Researchers measured Cs2LiHoBr6 (Fm-3m, elpasolite (cubic K2NaAlF6 type)) and found that its unit cell is a = 11.034 Å. When CaAl2Si2O8 (orthorhombic (synthetic anorthite)) is measured, the unit cell is a = 8.22 Å, b = 8.6 Å, c = 4.83 Å. When U (alpha, 298 K) is measured, the unit cell is a = 2.854 Å, b = 5.869 Å, c = 4.95 Å. When Pr2(SO4)3(H2O)8 (monoclinic) is measured, the unit cell is c = 18.426 Å.